Values from experiment

Ni (purity at least 99.9%, 8 K) | experimental | thermal conductivity 4.94 W/(cm K)
AlSb (298 K) | experimental | thermal conductivity 0.59 W/(cm K)
InSb (298 K) | experimental | thermal conductivity 0.165 W/(cm K)
P (Cmce, polycrystal, black (orthorhombic), recommended value, heat flow approximately in the a-b plane of the crystallites, 150 K) | experimental | thermal conductivity 0.227 W/(cm K)
Al2O3 (α, 1873 K) | experimental | thermal conductivity 0.056 W/(cm K)
Ni0.8Fe0.2 (film, 50 nm thick film) | experimental | thermal conductivity 0.25 W/(cm K)
Sn (purity at least 99.9%, 100 K) | experimental | thermal conductivity 0.85 W/(cm K)
W (99.99+% pure, recommended value, 70 K) | experimental | thermal conductivity 2.76 W/(cm K)
Cu3Sn (orthorhombic ε) | experimental | thermal conductivity 0.704 W/(cm K)
GaSb (near-intrinsic, 300 K) | experimental | thermal conductivity 0.33 W/(cm K)
Si (high-purity specimen, 1000 K) | experimental | thermal conductivity 0.312 W/(cm K)
GaN (77 K) | experimental | thermal conductivity 11.9 W/(cm K)
TiO2 (300 K) | experimental | thermal conductivity 0.065 W/(cm K)
BeO (397 K) | experimental | thermal conductivity 1.454 W/(cm K)
Si (sample resistivity 0.0020 ohm cm) | experimental | thermal conductivity 1.133 W/(cm K)
HgTe (F-43m, zincblende, 300 K) | experimental | thermal conductivity 0.026 W/(cm K)
Mg (at least 99.9% pure, 700 K) | experimental | thermal conductivity 1.47 W/(cm K)
SiC (P63mc, 4H) | experimental | thermal conductivity 4.5 W/(cm K)
BP (F-43m, zincblende) | experimental | thermal conductivity 4.6 W/(cm K)
MgO (973 K) | experimental | thermal conductivity 0.1 W/(cm K)
SiC (4H) | experimental | thermal conductivity 2.7 W/(cm K)
TiB2 | experimental | thermal conductivity 0.8 W/(cm K)
InP (220 K) | experimental | thermal conductivity 1.08 W/(cm K)
B12P2 (polycrystal, impure oligocrystalline sample, 298 K) | experimental | thermal conductivity 0.38 W/(cm K)